Task: give the experimental result for CdS (P63mc, wurtzite, A1, along c, 290 K).
Answer: zone-centre TO phonon 232 cm⁻¹

Task: give the experimental result for TlI (Pm-3m, CsCl type).
Answer: zone-centre TO phonon 53 cm⁻¹

Task: give the experimental result for CdS0.54Se0.46 (E1, lower of two modes, in the basal plane).
Answer: zone-centre TO phonon 179 cm⁻¹

Task: give the experimental result for ZnS (zincblende).
Answer: zone-centre TO phonon 274 cm⁻¹

Task: give the experimental result for Si (cubic).
Answer: zone-centre TO phonon 521 cm⁻¹

Q: What zone-centre TO phonon has been measured for RbF?
A: 160 cm⁻¹.

Task: give the experimental result for ZnSe (300 K).
Answer: zone-centre TO phonon 205 cm⁻¹

Task: give the experimental result for CdF2 (Fm-3m, fluorite).
Answer: zone-centre TO phonon 204 cm⁻¹

Q: What zone-centre TO phonon has been measured for NaCl (reststrahlen frequency, 90 K)?
A: 174 cm⁻¹.

Task: give the experimental result for CsBr (Pm-3m, film, CsCl structure, 298 K).
Answer: zone-centre TO phonon 73.5 cm⁻¹

Task: give the experimental result for Si (approximate, substrate peak).
Answer: zone-centre TO phonon 520 cm⁻¹

Q: What zone-centre TO phonon has been measured for ZnO (P63mc, wurtzite, E1, bulk sample)?
A: 407 cm⁻¹.

Q: What zone-centre TO phonon has been measured for CdTe (film, 0.5 um thick film on Al)?
A: 140 cm⁻¹.

Q: What zone-centre TO phonon has been measured for ZnTe (ZnS structure)?
A: 177 cm⁻¹.

Task: give the experimental result for Cd0.5Zn0.5Te (ZnTe-like mode, 300 K).
Answer: zone-centre TO phonon 182.07 cm⁻¹

Task: give the experimental result for CuI (F-43m, zincblende).
Answer: zone-centre TO phonon 124 cm⁻¹

Q: What zone-centre TO phonon has been measured for LiF (main mode of two-oscillator fit, 605 K)?
A: 293 cm⁻¹.

Q: What zone-centre TO phonon has been measured for InN?
A: 478 cm⁻¹.

Task: give the experimental result for ZnO (P63mc, wurtzite, E1, 298 K).
Answer: zone-centre TO phonon 410 cm⁻¹

Q: What zone-centre TO phonon has been measured for CuCl (F-43m, zincblende)?
A: 172 cm⁻¹.

Q: What zone-centre TO phonon has been measured for NH4Cl (Phase III (ordered CsCl type), 170 K)?
A: 182 cm⁻¹.

Task: give the experimental result for InSb (298 K).
Answer: zone-centre TO phonon 179.1 cm⁻¹

Task: give the experimental result for ZnTe (F-43m, polycrystal, zincblende).
Answer: zone-centre TO phonon 174 cm⁻¹

Task: give the experimental result for AlAs (F-43m, zincblende, 300 K).
Answer: zone-centre TO phonon 363 cm⁻¹

Task: give the experimental result for CsI.
Answer: zone-centre TO phonon 62 cm⁻¹

Q: What zone-centre TO phonon has been measured for Ge (Fd-3m, diamond, 300 K)?
A: 298 cm⁻¹.

Q: What zone-centre TO phonon has been measured for CsBr (Pm-3m, CsCl type)?
A: 75 cm⁻¹.

Q: What zone-centre TO phonon has been measured for FeO (Fm-3m, cubic, Fe1-xO, 298 K)?
A: 320 cm⁻¹.

Q: What zone-centre TO phonon has been measured for NaI (Fm-3m, NaCl type)?
A: 116 cm⁻¹.

Task: give the experimental result for In0.53Ga0.47As (F-43m, zincblende, GaAs-type mode, 298 K).
Answer: zone-centre TO phonon 258 cm⁻¹

Task: give the experimental result for AlN (P63mc, wurtzite, E1, whisker).
Answer: zone-centre TO phonon 669.3 cm⁻¹

Q: What zone-centre TO phonon has been measured for GaAs (F-43m, zincblende, 4 K)?
A: 273 cm⁻¹.